Reported measurements

[measured] SF6 (2p, solid state, for S): core-level binding energy = 177.4 eV
[measured] BaTi0.96Fe0.04O3 (P4mm, ceramic, tetragonal perovskite, 2p, lower-energy peak of doublet, for Ti): core-level binding energy = 457.61 eV
[measured] Si3N4 (powder, Si 2p, for Si): core-level binding energy = 102 eV
[measured] Au (4f7/2, used as energy calibration reference, for Au): core-level binding energy = 84 eV
[measured] LiNi0.5Co0.2Mn0.3O2 (R-3m, powder, α-NaFeO2 type, 2p3/2, Ni2+ component of fitted peak, for Ni): core-level binding energy = 854.6 eV
[measured] Te (3p3/2, from valence band top, for Te): core-level binding energy = 820 eV
[measured] W (3d3/2, for W): core-level binding energy = 1871.6 eV
[measured] Co(NH3)6Cl3 (2p3/2, for Co): core-level binding energy = 781.7 eV
[measured] Ba (3d5/2, for Ba): core-level binding energy = 780.5 eV
[measured] Cr2O3 (Cr 2p3/2, bulk standard, referenced to Si 2p of silica gel at 103.3 eV, for Cr): core-level binding energy = 576.59 eV
[measured] LiNbO3 (R3c, 3d5/2, Ti-diffused surface after Ar+ etching, C1s = 284.58 eV, for Nb): core-level binding energy = 207.48 eV
[measured] SrTiO3 (1s, bulk component, for O): core-level binding energy = 530.4 eV
[measured] MoO2 (3p1/2, main Mo4+ component, for Mo): core-level binding energy = 413 eV
[measured] Al2O3 (γ, Al 2p, for Al): core-level binding energy = 74 eV
[measured] TiO2 (O 1s, nanorods, for O): core-level binding energy = 530 eV
[measured] NbS1.6 (S 2p, C 1s = 285 eV reference, for S): core-level binding energy = 162.1 eV